According to lab measurements, Al2O3 (very low frequency, 293 K) has a static permittivity of 8.5.
In the laboratory, ZnSnP2 (sphalerite) shows a static permittivity of 10.8.
In the laboratory, CdS (P63mc, wurtzite, in the basal plane) shows a static permittivity of 9.4.
According to lab measurements, Ba5SrNb4TiO18 (ceramic, microwave frequency) has a static permittivity of 50.8.
In the laboratory, Si3N4 (film) shows a static permittivity of 9.
In the laboratory, BeO (ceramic, at 1 MHz, 97% dense) shows a static permittivity of 7.2.
In the laboratory, HfO2 (film, 11 nm film) shows a static permittivity of 11.
In the laboratory, Ta2O5 (bulk material) shows a static permittivity of 25.
According to lab measurements, Nd2BaZn0.7Cu0.3O5 (ceramic, microwave frequency) has a static permittivity of 20.8.
In the laboratory, CuCl (at 0.5 MHz, 293 K) shows a static permittivity of 10.
According to lab measurements, RbBr (Fm-3m, NaCl structure, at 1.6 kHz, 298 K) has a static permittivity of 4.64.
In the laboratory, TiO2 (film, polycrystalline MOCVD film on S-treated InP, annealed 350 C, MOS capacitor at 1 MHz) shows a static permittivity of 44.
In the laboratory, Sb2Se3 (at 10 GHz, approximate) shows a static permittivity of 110.
In the laboratory, K3Li2Nb5O15 (tungsten bronze, Nb-rich crystal, 55.0 mol% Nb2O5, along c, 298 K) shows a static permittivity of 145.
According to lab measurements, Bi12GeO20 (effective value for high-frequency thickness-mode transducer) has a static permittivity of 38.
According to lab measurements, EuF2 (Fm-3m, fluorite, 4 K) has a static permittivity of 7.52.
In the laboratory, CaNd0.5Ta0.5O3 (ceramic, microwave frequency) shows a static permittivity of 24.
In the laboratory, Bi0.47Na0.47Ba0.06TiO3 (ceramic, eps33, along poling axis) shows a static permittivity of 580.
According to lab measurements, Bi4Ti3O12 (ceramic, W-doped, 298 K) has a static permittivity of 165.7.
In the laboratory, AlN (ceramic, >99.6% purity) shows a static permittivity of 8.9.
In the laboratory, Al2O3 (ceramic, at 1 MHz, 99+% Al2O3 ceramic, 298 K) shows a static permittivity of 10.
According to lab measurements, Sr2TiO4 (Ruddlesden-Popper, at microwave frequency) has a static permittivity of 37.4.
According to lab measurements, C (Fd-3m, diamond, 300 K) has a static permittivity of 5.93.
In the laboratory, SrSO4 (celestite, radio frequencies, natural mineral, along a) shows a static permittivity of 7.6.
According to lab measurements, SiO2 (amorphous, fused silica, at 98.3 MHz, cryogenic temperature (superconducting lead resonator)) has a static permittivity of 3.64.
According to lab measurements, Si3N4 (amorphous, low-frequency) has a static permittivity of 7.
According to lab measurements, I2 (orthorhombic, along b, 300 K) has a static permittivity of 3.
According to lab measurements, Pb(Zn0.3333Nb0.6667)0.2(Zr0.5Ti0.5)0.8O3 (ceramic, poled, at 1 kHz) has a static permittivity of 2219.
According to lab measurements, DyTiTaO6 (ceramic, aeschynite, at microwave frequency) has a static permittivity of 34.6.
According to lab measurements, Ca5Nb2HfO12 (ceramic, at 5.4 GHz) has a static permittivity of 22.
In the laboratory, Co4Nb2O9 (ceramic, corundum-type, at microwave frequencies) shows a static permittivity of 16.4.
In the laboratory, Ba4Sm9.333Ti18O54 (ceramic, at microwave frequency) shows a static permittivity of 81.